formula	ordered moment (experimental) [μB]
Mn4N0.80 (ε, corner site Mn I (0,0,0), for Mn, 77 K)	3.3
SrHo2O4 (CaFe2O4 type, Ho1 site, k = (0,0,0), quasi-long-range order, for Ho, along c)	6.08
Ca2CuO2Cl2 (for Cu)	0.25
DyCrO3 (orthorhombic perovskite, for Dy)	9.6
URu2Si2 (for U)	0.03
YBa2Cu3O6 (tetragonal, Cu(2) plane site, for Cu)	0.64
ErTiO3 (polycrystal, for Er, along [001], 4.2 K)	8
Mn2As (P4/nmm, tetragonal, Mn II site, for Mn, 290 K)	3.5
CoF3 (for Co)	4.4
FeBr2 (P-3m1, for Fe, 4.2 K)	4.2
CeMnSi2 (Cmcm, TbFeSi2 type, for Mn)	2.24
Fe4N (perovskite type, Fe(e) site, for Fe)	3
NiO (NaCl type, rhombohedrally distorted, for Ni)	1.8
UGeS (P4/nmm, ZrSiS type, for U)	1.3
Fe4N (fcc, one of two Fe sublattices, for Fe, 300 K)	2.98
CeAgSb2 (P4/nmm, ZrCuSi2 type, approximate, for Ce, along c)	0.4
Cr (Im-3m, bcc, antiferromagnetic state, for Cr)	0.59
CaCrO3 (Pnma, orthorhombic perovskite, for Cr)	1.09
CoAl2O4 (Fd-3m, spinel, collinear, along [001], for Co)	1.9
CsVI3 (P63/mmc, CsNiCl3 type, extrapolated to 0 K, for V)	1.6
MnFe2O4 (Fd-3m, spinel, octahedral B-site average, about 90% Fe, rest Mn, for Fe, 4.2 K)	4.6
LaFe12B6 (R-3m, SrNi12B6 type, amplitude-modulated structure, both Fe sites, for Fe, 1.5 K)	0.43
IrMn3 (Pm-3m, L12 (AuCu3 type), for Mn)	2.6
RbMnCl3 (from (100)+(003)+(101) magnetic lines, for Mn, 4.2 K)	3.9
Ni3Fe (Pm-3m, Cu3Au type, ordered state, for Fe)	2.99
DyP (below magnetic ordering temperature, for Dy)	9.52
HoRh4B4 (z-component, low-temperature saturated, for Ho)	8.7
TiFe0.5Co0.5 (average on the (Fe,Co) sublattice, for Fe,Co)	0.15
Th2Fe17N2.4 (18f site, for Fe, 85 K)	2.19
Nd5Fe2B6 (Nd1 3a site, for Nd, 1.8 K)	2.36
Mn3Pt (Cu3Au type, high-temperature collinear F-phase, at the 400 K transition, ordered Mn sites, for Mn)	3.4
Dy (for Dy, 4.2 K)	9.5